Reported measurements

## Fe (metal-hydrogen bond energy, per H atom relative to free H atoms, for H)
Measured results
heat of adsorption: 68.5 kcal/mol